composition, source, standard entropy [J/(mol K)]
TiBr3 (298 K), experimental, 172
"Ag2S (acanthite, 298 K)", experimental, 141
PdCl2 (298 K), experimental, 104
GeP (298 K), experimental, 61
Na2O (298 K), experimental, 73
Mg(NO3)2(H2O)6 (298 K), experimental, 452
"Ag2S (rhombic, 298 K)", experimental, 144
"KAl3Si3O10(OH)2 (muscovite, adjusted for consistency with phase equilibria, 298 K)", experimental, 293
"Se (α, α here denotes the standard-state solid, 298.15 K)", experimental, 42
Sb (298.15 K), experimental, 46
SrTiO3 (298 K), experimental, 108
Mg (298 K), experimental, 33
Fe (alpha), experimental, 27
PdCl2 (298 K), experimental, 104
"CaFeSi2O6 (C2/c, hedenbergite, 298 K)", experimental, 170
Se (trigonal), experimental, 42